Reported measurements

Researchers measured Si (interstitial oxygen, about 300 C to melting point, for O) and found that its activation energy of diffusion is 2.53 eV.
Researchers measured ZnS (for S, 873 to 1073 K) and found that its activation energy of diffusion is 3.15 eV.
When ZnSe (Se-saturated crystals, for Se, 1133 to 1293 K) is measured, the activation energy of diffusion is 2.57 eV.
When Ar (solid, large crystals, for Ar) is measured, the activation energy of diffusion is 0.165 eV.
When SiO2 (amorphous, film, thermally grown film, Na+ drift, trapping excluded, for Na, 310 to 450 K) is measured, the activation energy of diffusion is 0.66 eV.
When GaAs (for Cu) is measured, the activation energy of diffusion is 0.52 eV.
When Zr (for H) is measured, the activation energy of diffusion is 0.499 eV.
Researchers measured PbSe (for Se, 923 to 1123 K) and found that its activation energy of diffusion is 1.2 eV.
Researchers measured Al (for Al) and found that its activation energy of diffusion is 1.32 eV.
When Si (for B) is measured, the activation energy of diffusion is 3.51 eV.
Researchers measured Ti (Im-3m, bcc, for H) and found that its activation energy of diffusion is 0.29 eV.
When CaF2 (for Ca, 1260 to 1519 K) is measured, the activation energy of diffusion is 4.15 eV.
When SiO2 (amorphous, P2O5 vapor source, N2 ambient, high P concentration, for P) is measured, the activation energy of diffusion is 2.3 eV.
Researchers measured Ge (trace concentration, for Li, 423 to 1124 K) and found that its activation energy of diffusion is 0.5117 eV.
When Mg (P63/mmc, hcp, for Mg, along c, 773 to 903 K) is measured, the activation energy of diffusion is 1.44 eV.
When NaF (for F, 873 to 1063 K) is measured, the activation energy of diffusion is 2.2 eV.
Researchers measured InP (F-43m, zincblende, for Cu) and found that its activation energy of diffusion is 0.69 eV.
When Ge (for Zn, 873 to 1123 K) is measured, the activation energy of diffusion is 2.5 eV.
Researchers measured Ge (apparent diffusivity, dissociative mechanism, for Co) and found that its activation energy of diffusion is 1.12 eV.
When Ni (from jump frequency in dilute Ni alloys, for T, 125 to 160 K) is measured, the activation energy of diffusion is 0.4 eV.
Researchers measured Si (interstitialcy mechanism, for Zn) and found that its activation energy of diffusion is 1.4 eV.
When Ti (β, for H) is measured, the activation energy of diffusion is 0.2879 eV.
When Pb (self-diffusion, lattice, for Pb) is measured, the activation energy of diffusion is 1.21 eV.
When InSb (for Co) is measured, the activation energy of diffusion is 0.25 eV.
When Ca0.67Na0.33Al1.67Si2.33O8 (plagioclase, in air, for Yb, along perpendicular to [010]) is measured, the activation energy of diffusion is 5.2029 eV.
When CdTe (Te saturation, for In, 928 to 973 K) is measured, the activation energy of diffusion is 1.34 eV.
When Kr (solid, for Kr) is measured, the activation energy of diffusion is 0.217 eV.
Researchers measured GaAs (self-diffusion, for Ga) and found that its activation energy of diffusion is 3.71 eV.
When Ge (for As, 773 to 973 K) is measured, the activation energy of diffusion is 2.43 eV.
Researchers measured SiO2 (amorphous, fused silica, molecular diffusion, for O2) and found that its activation energy of diffusion is 1.17 eV.
When Ni (for H, 358 to 438 K) is measured, the activation energy of diffusion is 0.3749 eV.
Researchers measured Ge (self-diffusion, for Ge) and found that its activation energy of diffusion is 3.1 eV.